- KNO3 (niter, 298 K): formation enthalpy (measured) -117.76 kcal/mol
- AlCl3 (CrCl3 type, 298 K): formation enthalpy (measured) -168.58 kcal/mol
- Dy2O3 (298 K): formation enthalpy (measured) -445.2 kcal/mol
- ZnI2 (298 K): formation enthalpy (measured) -49.75 kcal/mol
- ZnAl2O4 (gahnite, 298 K): formation enthalpy (measured) -493.6 kcal/mol
- Cr2N (298 K): formation enthalpy (measured) -26.3 kcal/mol
- Sb2O5 (298 K): formation enthalpy (measured) -234 kcal/mol
- AgI (stable final state of precipitate): formation enthalpy (measured) -14.2 kcal/mol